[measured] MnS (Fm-3m, rocksalt, for Mn-S): bond length = 2.62 Å
[measured] KCl0.2Br0.8 (for K-Br, 80 K): bond length = 3.245 Å
[measured] CuWO4 (P-1, distorted wolframite, shortest of six, for Cu-O): bond length = 1.961 Å
[measured] SrAlSi4N7 (Pna21, shortest Sr-N distance, Sr1 site, for Sr-N): bond length = 2.504 Å
[measured] Ho7PtI12 (R-3, shortest Ho-Ho distance in cluster, for Ho-Ho, 293 K): bond length = 3.816 Å
[measured] BaPb0.75Bi0.25O3 (I4/mcm, tetragonal perovskite, Bi/Pb-O1, two bonds, for Bi/Pb-O, along c, 300 K): bond length = 2.15 Å
[measured] Er3Fe5O12 (Ia-3d, garnet, longer of two R-O distances, for Er-O, 673 K): bond length = 2.415 Å
[measured] CoCO3 (R-3c, calcite type, for Co-O): bond length = 2.11 Å
[measured] CdF2 (for Cd-F): bond length = 2.34 Å
[measured] Cu15Si4 (shortest of several distances, for Cu-Cu): bond length = 2.47 Å
[measured] YH2 (CaF2 type, for Y-H): bond length = 2.255 Å
[measured] CrO3 (terminal O, for Cr-O): bond length = 1.6 Å
[measured] Ru3Be17 (cI160, for Be-Be): bond length = 2.04 Å
[measured] Te (helical chain, for Te-Te): bond length = 2.82 Å
[measured] MnLa3AlS7 (P63, mean over the S octahedron, for Mn-S): bond length = 2.62 Å
[measured] CeAl2 (shortest Ce-Ce spacing, for Ce-Ce): bond length = 3.49 Å
[measured] BeY2O4 (for Y-O): bond length = 2.29 Å
[measured] Cs2Re3Br11 (bridging Br, for Re-Br): bond length = 2.55 Å
[measured] Cd2Mn3O8 (Mn5O8 type, average over six Cd-O distances, for Cd-O): bond length = 2.35 Å
[measured] ReCl3 (for Re-Cl): bond length = 2.46 Å
[measured] CuBr2 (equatorial, for Cu-Br): bond length = 2.4 Å
[measured] CdBr2 (CdX2 type (layered), for Cd-Br): bond length = 2.782 Å
[measured] N3P3Br6 (Pnma, P(2)-Br(4), for P-Br): bond length = 2.159 Å
[measured] CoSO4(H2O)6 (shortest metal-oxygen distance in octahedron, for Co-O): bond length = 2.05 Å
[measured] CeGa2 (AlB2 type, for Ce-Ga): bond length = 3.3 Å
[measured] CoSc3C4 (Immm, for C-C): bond length = 1.46 Å
[measured] PCl5 (P4/n, within PCl4+ tetrahedra, for P-Cl): bond length = 1.97 Å
[measured] Cu3PS2.36Se1.64 (Cu1 to mixed chalcogen site 1, for Cu-(S,Se)): bond length = 2.326 Å
[measured] Ca5(PO4)3OH (apatite, mean over PO4 tetrahedron, for P-O): bond length = 1.535 Å
[measured] K2Mn(NH2)4 (P21/c, for Mn-N): bond length = 2.12 Å
[measured] RuSe2 (Pa-3, pyrite type, for Se-Se): bond length = 2.44 Å
[measured] MoF5 (four shorter of six M-F distances in octahedron, for Mo-F): bond length = 1.78 Å